Values from experiment

As measured, Ti3AlCN (312 MAX phase, along c) is found to have a linear thermal expansion coefficient of 11.3 10⁻⁶/K.

Re (P63/mmc, hcp, 293 K) was studied experimentally, and its linear thermal expansion coefficient equals 6.66 10⁻⁶/K.

As measured, CaCO3 (in the basal plane, 273 K) is found to have a linear thermal expansion coefficient of -5.8 10⁻⁶/K.

As measured, Cu2O is found to have a linear thermal expansion coefficient of 0.3 10⁻⁶/K.

Mg2SiO4 (wadsleyite, along a, 293 to 1073 K) was studied experimentally, and its linear thermal expansion coefficient equals 14.8 10⁻⁶/K.

Mg (90 to 288 K) was studied experimentally, and its linear thermal expansion coefficient equals 21.4 10⁻⁶/K.

As measured, GaSb (cubic, 600 K) is found to have a linear thermal expansion coefficient of 7.3 10⁻⁶/K.

As measured, Ir0.753Pt0.247 (polycrystal, 1473 K) is found to have a linear thermal expansion coefficient of 8.29 10⁻⁶/K.

As measured, KH2AsO4 (along a, 300 to 420 K) is found to have a linear thermal expansion coefficient of 24.9 10⁻⁶/K.

LaB6 (Pm-3m, D2_1 type, 298 K) was studied experimentally, and its linear thermal expansion coefficient equals 5.6 10⁻⁶/K.

As measured, MnO (above Néel point) is found to have a linear thermal expansion coefficient of 11 10⁻⁶/K.

PrB4 (quasi-isotropic mean) was studied experimentally, and its linear thermal expansion coefficient equals 5 10⁻⁶/K.

As measured, SiO2 (quartz (trigonal), in the basal plane, 298 K) is found to have a linear thermal expansion coefficient of 14.28 10⁻⁶/K.

As measured, AgCl0.35Br0.65 (mixed crystal at melting minimum; percent composition taken as mol%) is found to have a linear thermal expansion coefficient of 39 10⁻⁶/K.

As measured, U3Si (body-centred tetragonal, 293 to 1023 K) is found to have a linear thermal expansion coefficient of 17.5 10⁻⁶/K.

V2AlC (along a) was studied experimentally, and its linear thermal expansion coefficient equals 9.1 10⁻⁶/K.